According to lab measurements, Rb3C60 (cubic, 295 K) has a pressure derivative of the bulk modulus of 3.9.

According to lab measurements, NaCl (Fm-3m, isothermal) has a pressure derivative of the bulk modulus of 4.9.

According to lab measurements, TlCl (Pm-3m, CsCl type, adiabatic modulus, 298 K) has a pressure derivative of the bulk modulus of 6.7.

In the laboratory, Ba8Ge43 shows a pressure derivative of the bulk modulus of 3.4.

According to lab measurements, Al (Fm-3m, fcc) has a pressure derivative of the bulk modulus of 5.8.

In the laboratory, GaN (4-coordinate) shows a pressure derivative of the bulk modulus of 3.

According to lab measurements, Cu (isothermal, 298 K) has a pressure derivative of the bulk modulus of 5.8.

According to lab measurements, Mg2SiO4 (olivine, adiabatic derivative of adiabatic modulus, corrected from isothermal) has a pressure derivative of the bulk modulus of 4.7.